compound & method & Curie-Weiss temperature [K] \\
\hline
CrF3 (rhombohedral) & experiment & -125 \\
LiFe0.5Mn1.5O4 (spinel, Curie-Weiss fit 80-800 K) & experiment & -105 \\
K2AgF4 (α, layered perovskite) & experiment & 26 \\
CeCu4Al (P6/mmm, CaCu5 type) & experiment & -14 \\
CoSO4(H2O)7 & experiment & -9 \\
NiRh2O4 (tetragonal) & experiment & -20 \\
Fe2O3 (R-3c, α, Cr2O3 type) & experiment & -2000 \\
Sc2MnRu2Rh3B2 & experiment & -300 \\
SrRuO3 (polycrystal) & experiment & 164 \\
ErPd2Sn (Fm-3m, L2_1 (Heusler)) & experiment & -5.8 \\
Yb2O3 & experiment & -68 \\
La5Re3FeO16 (pillared perovskite) & experiment & -84 \\
Tb (P63/mmc, α (hcp), polycrystal or directional average) & experiment & 224 \\
Bi1.44Mn1.28Nb1.28O7 (Fd-3m, pyrochlore) & experiment & -34 \\
Pd2MnSn & experiment & 201 \\
MnCl2(H2O)2 (C2/m, monoclinic) & experiment & -7.5 \\